Task: give the experimental result for Mn2O3 (298 K).
Answer: formation enthalpy -959.7 kJ/mol

Task: give the experimental result for Na2TeO4.
Answer: formation enthalpy -1309 kJ/mol

Q: What formation enthalpy has been measured for Mn2O3 (298 K)?
A: -974.9 kJ/mol.

Task: give the experimental result for KF (298 K).
Answer: formation enthalpy -563 kJ/mol

Q: What formation enthalpy has been measured for La2Te3?
A: -784.9 kJ/mol.

Task: give the experimental result for FeS (298 K).
Answer: formation enthalpy -95.1 kJ/mol

Q: What formation enthalpy has been measured for Se (amorphous, vitreous, 298 K)?
A: 5 kJ/mol.

Q: What formation enthalpy has been measured for H3PO2 (298 K)?
A: -604.6 kJ/mol.

Task: give the experimental result for NH4HCO3 (298 K).
Answer: formation enthalpy -852.3 kJ/mol

Task: give the experimental result for Na2Si2O5 (298 K).
Answer: formation enthalpy -2473.6 kJ/mol

Task: give the experimental result for KF (298 K).
Answer: formation enthalpy -568.6 kJ/mol

Q: What formation enthalpy has been measured for KCl (298 K)?
A: -438.5 kJ/mol.

Q: What formation enthalpy has been measured for HfO2?
A: -1094 kJ/mol.

Task: give the experimental result for Rb2NbCl6.
Answer: formation enthalpy -1619 kJ/mol

Q: What formation enthalpy has been measured for (Mg(OH)2)3MgCl2(H2O)8 (298 K)?
A: -5891.6 kJ/mol.

Task: give the experimental result for Ga2O.
Answer: formation enthalpy -340 kJ/mol

Task: give the experimental result for NaNCS (rhombic, 298 K).
Answer: formation enthalpy -176 kJ/mol

Task: give the experimental result for FeCO3 (298 K).
Answer: formation enthalpy -741 kJ/mol

Q: What formation enthalpy has been measured for HgS (hexagonal, 298 K)?
A: -58.2 kJ/mol.

Task: give the experimental result for NH4NO3 (solid).
Answer: formation enthalpy -366 kJ/mol

Task: give the experimental result for AgSbSe2 (298 K).
Answer: formation enthalpy -91 kJ/mol

Q: What formation enthalpy has been measured for YN (cubic, 298 K)?
A: -299.2 kJ/mol.

Task: give the experimental result for Nb2O5 (298 K).
Answer: formation enthalpy -1905 kJ/mol

Task: give the experimental result for Ca3Hg (298 K).
Answer: formation enthalpy -118 kJ/mol

Task: give the experimental result for HgO (red, 298 K).
Answer: formation enthalpy -90.7 kJ/mol

Task: give the experimental result for MnCO3 (powder, precipitated solid, 298 K).
Answer: formation enthalpy -882.8 kJ/mol

Q: What formation enthalpy has been measured for RbF (298 K)?
A: -549 kJ/mol.

Task: give the experimental result for As2Se3 (298.15 K).
Answer: formation enthalpy -81.1 kJ/mol

Q: What formation enthalpy has been measured for CaV2O6 (298 K)?
A: -2335.5 kJ/mol.

Q: What formation enthalpy has been measured for Ce(NO3)3(H2O)6 (triclinic)?
A: -3058 kJ/mol.

Q: What formation enthalpy has been measured for BaTiO3 (298 K)?
A: -1647 kJ/mol.

Q: What formation enthalpy has been measured for Cu2O (298 K)?
A: -166.7 kJ/mol.